Experimental results

compound	activation energy of diffusion (measured) [eV]
Si (interstitial oxygen, intrinsic diffusion, combined fit to several measurements, for O, 623 to 1523 K)	2.53
SiO2 (for O, 1123 to 1523 K)	1.2576
SiO2 (amorphous, film, arsenosilicate glass source, 2.5 mol %, Ar, for As)	4.04
Lu (hcp, dilute limit, for D)	0.63
TiC0.887 (for C, 1723 to 2553 K)	4.6313
TiO2 (I41/amd, anatase, chemical diffusion during Li extraction, approximate, same for (101) and (001) faces, for Li)	0.5
Be (for Cu, along c, 973 to 1273 K)	2.05
Cu (Cu against alloy with 15-20.7 at% Al, for Al, 773 to 1123 K)	1.6955
Fe (fcc, for H)	0.44665
Si (for Ge, 1303 to 1575 K)	4.97
Nb (α phase (H in solid solution), for H, 120 to 293 K)	0.068
VH0.2 (polycrystal, α, for H)	0.047
Al (fcc, for Al)	1.28
AgI (for Na, 653 to 828 K)	0.31
Ti (Im-3m, β, below about 1200 C, for Cr)	1.5871
Cu (fcc, for Cu)	2.09
Ni (electrolytically charged, high H concentration about 3e-3, for H)	0.46
Cu (for Ag)	2.0164
V (bcc, for V)	3.2
Si (intrinsic diffusion, for Sb)	3.88
Fe0.745Al0.255 (Pm-3m, B2, for Fe)	2.41
Fe (for Fe)	2.6
Pb (fcc, self-diffusion, for Pb)	1.1245
Si (for Na, 803 to 1073 K)	0.72
ZnTe (for Zn, 940 to 1350 K)	2.69
Ni (mono-vacancy contribution, from analysis of several experimental data sets, for Ni)	2.87
Si (for O)	2.56
W (polycrystal, for Li, 1365 to 1500 K)	1.8
InAs (for Au)	0.65
Mo (bcc, self-diffusion, for Mo)	4.74
InAs (for Au, 873 to 1173 K)	0.65
Nb (bcc, small D concentration, for D)	0.127